Measured properties

composition & method & density [g/cm³] \\
\hline
ThC (cubic, 298 K) & experiment & 10.6 \\